Laboratory data

## Fe2TiO4 (Fd-3m, inverse spinel, synthetic)
Experimental results
unit cell: a = 8.54 Å

## IrSn (NiAs type)
Experimental results
unit cell: a = 3.99 Å

## EuCrO3 (perovskite type)
Experimental results
unit cell: a = 3.8 Å

## CaSiO3 (α)
Experimental results
unit cell: a = 6.82 Å, b = 6.82 Å, c = 19.65 Å

## SrBi4Ti4O15 (Aurivillius, m = 4)
Experimental results
unit cell: a = 5.45 Å, b = 5.44 Å, c = 41.02 Å

## Y0.75Sc0.25CrB4 (298 K)
Experimental results
unit cell: a = 5.92 Å, b = 11.43 Å, c = 3.44 Å

## Zr0.5Ti0.5Fe1.2Al0.8 (P63/mmc, C14 Laves)
Experimental results
unit cell: a = 5.04 Å, c = 8.19 Å

## V0.73N0.27 (hexagonal V2N, V-rich limit of V2N phase)
Experimental results
unit cell: a = 2.84 Å, c = 4.54 Å

## Mg3B7O13Cl (F-43c, cubic high-temperature boracite, high-temperature form)
Experimental results
unit cell: a = 12.1 Å

## TiF2 (Fm-3m, fluorite)
Experimental results
unit cell: a = 5.16 Å

## HfF4 (powder, monoclinic, alternative cell setting with monoclinic angle 126.1 deg)
Experimental results
unit cell: a = 11.68 Å, b = 9.84 Å, c = 7.62 Å

## KO2 (cubic, pyrite-like, disordered O2 groups, 423 K)
Experimental results
unit cell: a = 6.05 Å

## Mo(PO3)3 (C form)
Experimental results
unit cell: a = 10.76 Å, b = 19.48 Å, c = 9.55 Å

## SeO2 (selenolite, tetragonal, 299 K)
Experimental results
unit cell: a = 8.35 Å, c = 5.08 Å

## YB4 (P4/mbm, UB4 type, 298 K)
Experimental results
unit cell: a = 7.1 Å

## Na0.6NbSe2 (Na content approximate)
Experimental results
unit cell: a = 3.48 Å